Measured properties

[measured] AlPO4 (orthorhombic (pseudotetragonal)): unit cell = b = 7.084 Å
[measured] Er2Fe17N3: unit cell = a = 8.61 Å, c = 8.46 Å
[measured] Na6ZnTi4Si8O28(H2O)4 (kukisvumite): unit cell = a = 28.889 Å, b = 8.604 Å, c = 5.215 Å
[measured] CeAs (Fm-3m, rock salt): unit cell = a = 6.07 Å